The band-gap energy is 0 eV for MoC0.5B0.5, 3.65 eV for Pb4(BO3)2SO4, 0 eV for W5SiB2, 2.85 eV for Bi2O2(BO2(OH)), 0 eV for Zr0.75Nb0.25B2 and 0 eV for tantalum monoboride (TaB).